Values from experiment

[lab-measured] Sn: Vickers hardness = 0.05 GPa
[lab-measured] MgO (ceramic): Vickers hardness = 7 GPa
[lab-measured] C (Fd-3m, (001) face, diamond, synthetic, about 0.3 ppm nitrogen, indenter diagonals along <100>, along [100]): Vickers hardness = 110 GPa
[lab-measured] (ZrO2)0.97(Y2O3)0.03 (ceramic, tetragonal, grain size 0.19 um): Vickers hardness = 12.6 GPa
[lab-measured] C (Fd-3m, diamond): Vickers hardness = 96 GPa
[lab-measured] Al6Si2O13 (ceramic, mullite, 1000 g load, cracked indentations, finest grain size): Vickers hardness = 11.9 GPa
[lab-measured] Ta (673 K): Vickers hardness = 0.82 GPa
[lab-measured] SrY2O4 (orthorhombic): Vickers hardness = 9.2 GPa